Reported measurements

Q: What unit cell has been measured for MnMoO4 (MnMoO4 II (high-pressure, monoclinic), quenched to ambient conditions)?
A: c = 4.96 Å.

Task: give the experimental result for Dy3Ni13B2 (P6/mmm, 298 K).
Answer: unit cell c = 10.906 Å

Task: give the experimental result for CdHo4S7 (Y5S7 type).
Answer: unit cell b = 3.81 Å

Task: give the experimental result for Pm2(SO4)3(H2O)8 (monoclinic).
Answer: unit cell a = 13.62 Å, b = 6.79 Å, c = 18.39 Å

Q: What unit cell has been measured for Fe3O4 (Fd-3m, H1_1)?
A: a = 8.434 Å.

Q: What unit cell has been measured for Tl0.374Rb0.374Fe1.764Se2 (I4/mmm, powder, I4/mmm 122 phase, along c, 550 K)?
A: c = 14.441 Å.

Task: give the experimental result for GaPu (I4mm, α).
Answer: unit cell a = 6.641 Å, c = 8.083 Å

Q: What unit cell has been measured for Bi2Sr2CuO6 (subcell, nonconventional Amaa setting)?
A: a = 5.362 Å, b = 5.374 Å, c = 24.622 Å.

Q: What unit cell has been measured for AuSb2 (Pa-3, pyrite type (C2))?
A: a = 6.657 Å.

Q: What unit cell has been measured for MoN (hexagonal MoN (II))?
A: a = 5.665 Å, c = 5.52 Å.

Q: What unit cell has been measured for Li3As (P63/mmc, hexagonal D0_18)?
A: a = 4.396 Å, c = 7.826 Å.

Task: give the experimental result for AgI (Im-3m, B23 cubic, high-temperature phase above 148 C).
Answer: unit cell a = 5.048 Å

Task: give the experimental result for W18O49 (monoclinic).
Answer: unit cell a = 18.334 Å, b = 3.786 Å, c = 14.044 Å

Q: What unit cell has been measured for Tl2Ba2Ca3Cu4O12 (tetragonal)?
A: a = 3.85 Å.

Q: What unit cell has been measured for BaTiO3 (tetragonal perovskite)?
A: a = 3.99 Å, c = 4.04 Å.

Task: give the experimental result for NiO (bunsenite, cubic NaCl type, 50.0 at.% O, prepared at 1100 C).
Answer: unit cell a = 4.172 Å